Laboratory data

AuCd by measurement -> heat of fusion 4.3 kcal/mol